Experimental results

V (Im-3m, polycrystal, bcc) was studied experimentally, and its Young's modulus equals 130.9 GPa. As measured, Si3N4 (ceramic, pressureless sintered) is found to have a Young's modulus of 280 GPa. VC (face-centred cubic) was studied experimentally, and its Young's modulus equals 430 GPa. As measured, Pb(Mg0.25Nb0.5Ti0.25)O3 (1/s11 at constant field, perpendicular to poling axis) is found to have a Young's modulus of 37.3 GPa. Al2O3 (ceramic, 99.5% alumina) was studied experimentally, and its Young's modulus equals 379 GPa. As measured, Au (polycrystal, electroplated foil, 20 um thick, annealed at 150 C) is found to have a Young's modulus of 62.8 GPa. Pb(Zn0.2933Nb0.5867Ti0.12)O3 (1/s11 at constant field, perpendicular to poling axis) was studied experimentally, and its Young's modulus equals 54 GPa. Re was studied experimentally, and its Young's modulus equals 482.7 GPa.